Researchers measured Pd (100 K) and found that its resistivity is 2.63 μΩ cm.

When Fe (99.9+% pure, 298 K) is measured, the resistivity is 9.71 μΩ cm.

When Pb is measured, the resistivity is 19.63 μΩ cm.

When Pt0.826Rh0.174 (polycrystal, melted, annealed, Pt-10 wt% Rh, 298 K) is measured, the resistivity is 18.4 μΩ cm.

When LaB6 (simple cubic, CsCl-type, 293 K) is measured, the resistivity is 15 μΩ cm.

Researchers measured Cu0.854Zn0.146 (85 wt% Cu, 273 K) and found that its resistivity is 4.37 μΩ cm.

Researchers measured Cu0.030Au0.970 (1 wt% Cu, 300 K) and found that its resistivity is 3.62 μΩ cm.

When Al (373 K) is measured, the resistivity is 3.55 μΩ cm.

Researchers measured Zn (trace of Fe, 90 K) and found that its resistivity is 1.62 μΩ cm.

When YBa2Cu3O7 (optimally doped, lower of the two in-plane axes, in the basal plane, 300 K) is measured, the resistivity is 68 μΩ cm.

Researchers measured Zn (293 K) and found that its resistivity is 5.99 μΩ cm.

When Ag (wrought metal, 293 K) is measured, the resistivity is 1.59 μΩ cm.

Researchers measured Hf (P63/mmc, hcp) and found that its resistivity is 32 μΩ cm.

Researchers measured Sn (I41/amd, tetragonal, along c, 298 K) and found that its resistivity is 13.3 μΩ cm.

When Fe (273 K) is measured, the resistivity is 9.09 μΩ cm.

Researchers measured Gd (P63/mmc, α, along c, 298 K) and found that its resistivity is 121.7 μΩ cm.

Researchers measured AgMg and found that its resistivity is 4.873 μΩ cm.

When Ta (273 K) is measured, the resistivity is 12.15 μΩ cm.

Researchers measured Na (293 K) and found that its resistivity is 4.926 μΩ cm.

When Ti (ideal, residual resistivity subtracted, 295 K) is measured, the resistivity is 43.1 μΩ cm.

Researchers measured Ag0.983Pt0.017 (composition converted from weight percent) and found that its resistivity is 3.5 μΩ cm.

Researchers measured TaSi2 (along [10-10], 293 K) and found that its resistivity is 40.1 μΩ cm.

When Ti (273 K) is measured, the resistivity is 40 μΩ cm.

When Co (α, 273 K) is measured, the resistivity is 5.26 μΩ cm.

When Na0.314Pb0.686 (β, 573 K) is measured, the resistivity is 127 μΩ cm.

When Be (along c, 298 K) is measured, the resistivity is 3.57 μΩ cm.

When W (bulk metal, 293 K) is measured, the resistivity is 5.6 μΩ cm.

Researchers measured Tm (hcp, 298 K) and found that its resistivity is 71.4 μΩ cm.

When Os (hcp, 273 K) is measured, the resistivity is 8.3 μΩ cm.

When W (298 K) is measured, the resistivity is 4.9 μΩ cm.

When Tm is measured, the resistivity is 71.9 μΩ cm.

Researchers measured NiSi2 (Fm-3m, CaF2 type) and found that its resistivity is 34 μΩ cm.